## Cs (film, at 546 nm)
Experimental results
refractive index: 0.278